Experimental results

In the laboratory, CdS (P63mc, wurtzite, 300 K) shows a heat capacity of 47.3 J/(mol K).